composition	Young's modulus (measured) [GPa]
C (diamond, approximate)	1140
Ti (polycrystal, commercially pure grade 1, annealed)	100
Al2O3 (polycrystal, spun fibre)	380
Ta	185
Mo (cubic, 298 K)	321.83
Al2O3 (ceramic, substrate ceramic of density 3.6 g/cm3)	380
Tl (annealed, 293 K)	7.94
W (wire filament)	407
Cu (along [110])	131
Pt0.264Pd0.485Rh0.251 (298 K)	196
Cr (film, evaporated film)	248
MgO (whisker, along its axis)	344.5